Laboratory data

As measured, Mn3B2O6 (Pnnm, polycrystal, kotoite, susceptibility peak; small break also near 55 K) is found to have a Néel temperature of 35 K.
As measured, Fe2O3 (R-3c, hematite, weakly ferromagnetic (canted) above Morin temperature) is found to have a Néel temperature of 955 K.
As measured, Ca2Fe2O5 (brownmillerite, approximate) is found to have a Néel temperature of 720 K.
K2Fe0.74Zn0.26F4 was studied experimentally, and its Néel temperature equals 23 K.
As measured, CoBr2(H2O)6 (C2/m, monoclinic) is found to have a Néel temperature of 3.2 K.
As measured, CuO is found to have a Néel temperature of 220 K.
HoSb was studied experimentally, and its Néel temperature equals 5.2 K.
As measured, Tb (α, hexagonal sites) is found to have a Néel temperature of 230 K.
As measured, PrNiO3 (perovskite) is found to have a Néel temperature of 135 K.
As measured, KFeS2 (C2/c) is found to have a Néel temperature of 250 K.
As measured, CoCl2(H2O)6 is found to have a Néel temperature of 2.2 K.
As measured, Dy (antiferromagnetic (helical or modulated) to paramagnetic transition) is found to have a Néel temperature of 179 K.
Fe9(PO4)O8 (Cmmm) was studied experimentally, and its Néel temperature equals 217 K.
As measured, MnCoSi (Pnma, TiNiSi type, approximate) is found to have a Néel temperature of 380 K.
CaMnO3 was studied experimentally, and its Néel temperature equals 120 K.
As measured, Eu (approximate) is found to have a Néel temperature of 90 K.